Values from experiment

According to lab measurements, Hg3CrO4S2 (P21/c, at 589 nm, edoylerite, lower of two polarisations) has a reflectance of 16.4 %.
In the laboratory, PbCl2 (at 90000 nm, polished surface) shows a reflectance of 58 %.
In the laboratory, IrSbS (at 442 nm, tolovkite) shows a reflectance of 36.7 %.
According to lab measurements, Sb2S3 (at 600 nm, stibnite, cleavage surface) has a reflectance of 40 %.
According to lab measurements, KAlSi3O8 ((001) face, at 22000 nm, adularia, natural crystal, along a) has a reflectance of 16.4 %.
In the laboratory, Ni11As8 (P41212, at 400 nm, maucherite, R1, lower reflectance of anisotropic section) shows a reflectance of 45.6 %.
According to lab measurements, Ag (at 263 nm) has a reflectance of 20 %.
In the laboratory, Cr (film, at 560 nm, 298 K) shows a reflectance of 66 %.
According to lab measurements, AgPb3MnSb5S12 (at 400 nm, uchucchacuaite, R2, higher of two polarisations) has a reflectance of 44.3 %.
In the laboratory, W (at 6000 nm, polished, near-normal incidence) shows a reflectance of 95.8 %.
According to lab measurements, Fe (at 589 nm) has a reflectance of 57 %.
In the laboratory, Rh (film, at 600 nm, freshly evaporated mirror coating, 293 K) shows a reflectance of 79.5 %.
In the laboratory, Cr (at 619.9 nm) shows a reflectance of 64.4 %.
In the laboratory, Ag (film, at 650 nm, freshly evaporated mirror coating) shows a reflectance of 98.3 %.
According to lab measurements, MnO(OH) (at 580 nm, manganite, greatest principal value) has a reflectance of 20.7 %.
In the laboratory, CdS (greenockite, rounded value) shows a reflectance of 20 %.
According to lab measurements, MnS (Fm-3m, at 1000 nm, alabandite, natural mineral, mean of measurements, in air) has a reflectance of 20.7 %.
In the laboratory, Bi (at 5000 nm, cast) shows a reflectance of 77.2 %.
According to lab measurements, MnO2 (Pnma, at 548 nm, ramsdellite, minimum over polarisation directions, in air) has a reflectance of 11.7 %.
According to lab measurements, Be (at 500 nm, polished, near-normal incidence) has a reflectance of 46 %.
In the laboratory, FeAsS (at 420 nm, arsenopyrite, minimum) shows a reflectance of 49 %.
In the laboratory, TlBr (at 33000 nm, residual-ray band) shows a reflectance of 13.1 %.
In the laboratory, NiTeSe (at 470 nm, kitkaite, in the basal plane) shows a reflectance of 54.7 %.
According to lab measurements, Sn (at 589 nm, derived from measured n and k) has a reflectance of 83 %.
In the laboratory, Na0.3CrS2(H2O) (at 640 nm, schöllhornite, R2, higher value of bireflectant section) shows a reflectance of 19 %.
In the laboratory, Au (at 500 nm) shows a reflectance of 50 %.
In the laboratory, Au (at 640 nm, 583 K) shows a reflectance of 94 %.
In the laboratory, AsSbS3 (P21/c, at 400 nm, getchellite, R1, lower of two polarisations) shows a reflectance of 34.8 %.
In the laboratory, MnTe (at 827 nm, at 1.5 eV, 10 K) shows a reflectance of 35 %.
In the laboratory, ZnS (F-43m, at 625 nm, sphalerite, natural mineral, mean of measurements, in air) shows a reflectance of 16.5 %.
In the laboratory, Pt (film, at 10000 nm, freshly evaporated opaque film) shows a reflectance of 96.2 %.
In the laboratory, Mo (at 400 nm, polished, 294 K) shows a reflectance of 61 %.